Reported measurements

When Ni3V2O8 (Cmce, onset of high-temperature incommensurate magnetic order; further transitions below) is measured, the Néel temperature is 9.1 K. When TbFe2Ge2 (I4/mmm, ThCr2Si2 type) is measured, the Néel temperature is 7.5 K. Researchers measured MnO2 (P42/mnm, β (rutile), helical order) and found that its Néel temperature is 93 K. Researchers measured PrMnSi (P4/nmm, PbFCl type) and found that its Néel temperature is 250 K.